The bandgap is 0.9 eV for CuSnCrS4 and 2.5 eV for GaS.